Values from experiment

[experimental] Y3Fe5O12 (octahedral Fe3+ site, for Fe, 78 K): hyperfine field = 55 T
[experimental] CeCo3.2Ni0.8B (6i site, for Co, 4.2 K): hyperfine field = 3.2 T
[experimental] GdS (for Gd): hyperfine field = 29.6 T
[experimental] Cs2FeO4 (for Fe, 2.8 K): hyperfine field = 15.1 T
[experimental] FeOOH (goethite (α), mean field, natural stoichiometric goethite, for Fe, 298 K): hyperfine field = 38.3 T
[experimental] FeCr2S4 (Fd-3m, spinel, tetrahedral A site, for Fe, 77 K): hyperfine field = 20.6 T
[experimental] La2Co14B (4e site, for Co, along c, 4.2 K): hyperfine field = 15.2 T
[experimental] CoO (dilute Fe2+ impurity from Co-57 decay, low temperature, for Fe): hyperfine field = 20 T
[experimental] La0.33333Sr0.66667FeO3 (powder, perovskite, Fe3+ site, for Fe, 5 K): hyperfine field = 46.3 T
[experimental] CoFe2O4 (Fd-3m, spinel, B site, approximate, for Fe, 300 K): hyperfine field = 50 T
[experimental] Y2Fe14B (8j2 site, for Fe, 298 K): hyperfine field = 32.8 T
[experimental] Fe3Al (ordered, Fe site with 4 Al nearest neighbours, for Fe): hyperfine field = 24.2 T